Values from experiment

According to lab measurements, HgO (montroydite, 298.15 K) has a standard entropy of 70.25 J/(mol K).
In the laboratory, Ag (Fm-3m, fcc, 298 K) shows a standard entropy of 42.7 J/(mol K).
In the laboratory, Nb shows a standard entropy of 37 J/(mol K).
According to lab measurements, Sb2O3 (298 K) has a standard entropy of 133 J/(mol K).
In the laboratory, ZnTe (cubic, 298 K) shows a standard entropy of 77.8 J/(mol K).
According to lab measurements, SiO2 (298 K) has a standard entropy of 41.46 J/(mol K).
In the laboratory, Fe3O4 (Fd-3m, magnetite, 298 K) shows a standard entropy of 146.5 J/(mol K).
In the laboratory, CoSO4 (298 K) shows a standard entropy of 117.4 J/(mol K).